Laboratory data

Q: What static permittivity has been measured for Pb0.988(Ti0.48Zr0.52)0.976Nb0.024O3 (ceramic, along poling axis, clamped (constant strain), along c)?
A: 830.

Q: What static permittivity has been measured for Al2O3 (ceramic, approximate, insulating washer)?
A: 9.5.

Task: give the experimental result for Ba4Nd9.233Bi0.1Ti18O54 (ceramic, microwave frequency).
Answer: static permittivity 90.71

Q: What static permittivity has been measured for SrTiO3 (Pm-3m, cubic perovskite, 298 K)?
A: 310.